Manganic oxide (Mn₂O₃) possesses a band gap of 0.45 eV. Take the band gap of manganese monotelluride (MnTe) to be about 1.3 eV.